Another example is ZnGa2Te4, with a bandgap of about 1.35 eV. With a bandgap of about 5.8 eV, Zn4B6O13 is an insulator.